Experimental results

formula, source, electron mobility [cm²/(V s)]
"SiC (4H, maximum, 300 K)", experimental, 900